Researchers measured SbSI (Pna21, ferroelectric, indirect, light polarised perpendicular to c, indirect absorption edge analysis, in the basal plane, 265 K) and found that its band gap is 1.95 eV.
Researchers measured KBr (direct) and found that its band gap is 7.4 eV.
Researchers measured V2O5 and found that its band gap is 2.1 eV.
Researchers measured ZnS (F-43m, sphalerite, direct, 298 K) and found that its band gap is 3.73 eV.
When GeS (orthorhombic, indirect) is measured, the band gap is 1.6 eV.
Researchers measured AlAs (F-43m, zincblende, indirect, optical transmission, 0 K) and found that its band gap is 2.24 eV.
Researchers measured CdGeAs2 (I-42d, chalcopyrite, 77 K) and found that its band gap is 0.65 eV.
When Ag6Ge10P12 (p-type) is measured, the band gap is 0.76 eV.
Researchers measured ZnSe (cubic) and found that its band gap is 2.8 eV.
Researchers measured GaAs (at Γ point, optical experiments) and found that its band gap is 1.52 eV.
Researchers measured GaAs (F-43m, zinc blende, direct) and found that its band gap is 1.52 eV.
When MoTe2 (2H, indirect) is measured, the band gap is 1.0 eV.
Researchers measured ZnO (P63mc, wurtzite, approximate, 298 K) and found that its band gap is 3.36 eV.
When Cu2ZnSnSe4 (I-4, kesterite, direct) is measured, the band gap is 0.94 eV.
Researchers measured FeOCl and found that its band gap is 1.9 eV.
Researchers measured Rb4C60 and found that its band gap is 0.6 eV.
When GaN (average of literature experimental values, 300 K) is measured, the band gap is 3.43 eV.
When Al2Se3 (α) is measured, the band gap is 3.1 eV.
When LaMnAsO (approximate) is measured, the band gap is 1.0 eV.
When MgWO4 (P2/c, wolframite, direct, optical absorption) is measured, the band gap is 4.06 eV.
Researchers measured GaAs (direct, approximate value) and found that its band gap is 1.5 eV.
When CuInSe2 (film, solution-deposited from capped nanocrystals, annealed at 500 C) is measured, the band gap is 1.01 eV.
Researchers measured Pb2V2Se2O11 (triclinic) and found that its band gap is 2.39 eV.
When RbCl is measured, the band gap is 8.2 eV.
When Bi2Se3 (R-3m, tetradymite type) is measured, the band gap is 0.28 eV.
Researchers measured TiO2 (P42/mnm, rutile) and found that its band gap is 3.02 eV.
When TlBr is measured, the band gap is 2.8 eV.
When CrSi2 (P6222, C40, thermal gap, resistivity) is measured, the band gap is 0.32 eV.
When GaP (indirect, valence band top to X) is measured, the band gap is 2.22 eV.
When La2O3 (amorphous, film) is measured, the band gap is 5.4 eV.
When Sr2IrO4 (approximate value) is measured, the band gap is 0.62 eV.
Researchers measured SiC (P63mc, 6H, below 5 K) and found that its band gap is 3.02 eV.